Experimental results

formula, source, Curie-Weiss temperature [K]
"Al70Pd20Mn10 (quasicrystalline, unannealed, fit above 250 K)", experimental, 238.9
LuMn2O5 (Curie-Weiss fit above 55 K), experimental, -415